{"formula": "K2CrO4 (β, hexagonal, 978 K)", "source": "experimental", "unit cell": "a = 6.125 Å, c = 8.245 Å"}
{"formula": "Pu (powder, α, enriched to 99.9% 242Pu, 220 K)", "source": "experimental", "unit cell": "a = 6.151 Å, b = 4.798 Å, c = 10.918 Å"}
{"formula": "TlCl (Pm-3m, CsCl type)", "source": "experimental", "unit cell": "a = 3.837 Å"}
{"formula": "Al2Si4O10(OH)2 (pyrophyllite, 2M1)", "source": "experimental", "unit cell": "a = 5.14 Å, b = 8.9 Å, c = 18.55 Å"}
{"formula": "FePO4(H2O)2 (strengite)", "source": "experimental", "unit cell": "a = 8.65 Å, b = 10.06 Å, c = 9.85 Å"}
{"formula": "Ag3PO4 (P-43n)", "source": "experimental", "unit cell": "a = 6.013 Å"}
{"formula": "Sr2FeTiO5.5 (Pm-3m, powder, perovskite)", "source": "experimental", "unit cell": "a = 3.9 Å"}
{"formula": "SmCo12B6 (R-3m, SrNi12B6 type, 298 K)", "source": "experimental", "unit cell": "c = 7.482 Å"}